## FeS2 (elastic)
Measured results
Debye temperature: 696 K